Experimental results

[lab-measured] LiCl (Fm-3m, NaCl type): static permittivity = 12
[lab-measured] LiNbO3 (R3c, constant stress, congruent composition, along c): static permittivity = 28.3
[lab-measured] Sr3TaGa3Si2O14 (langasite type, along a, 298 K): static permittivity = 11.8
[lab-measured] TlBr (at 1 kHz to 10 MHz, 293 K): static permittivity = 30
[lab-measured] MgTe (P63mc, β, wurtzite): static permittivity = 6.1
[lab-measured] Sr0.75Ba0.25Nb2O6 (approximate): static permittivity = 1700
[lab-measured] Ba2BiVO6 (ceramic, monoclinic, approximate value, 298 K): static permittivity = 25
[lab-measured] BaTiO3 (along polar axis, well below Curie temperature, along c): static permittivity = 160
[lab-measured] Si3N4 (amorphous, film, approximate): static permittivity = 7
[lab-measured] Ta2O5 (film, 0.2 um capacitor dielectric): static permittivity = 24
[lab-measured] CdS (hexagonal, at 1 MHz): static permittivity = 10
[lab-measured] LiTaO3 (trigonal, unclamped, in the basal plane): static permittivity = 51
[lab-measured] Al2O3 (ceramic, 298 K): static permittivity = 9.6
[lab-measured] LiCl (Fm-3m, B1, at 166 kHz): static permittivity = 10.62
[lab-measured] (Bi0.5Na0.5)0.94Ba0.06TiO3 (ceramic, poled, eps33 at constant stress): static permittivity = 776
[lab-measured] Fe2O3 (haematite): static permittivity = 25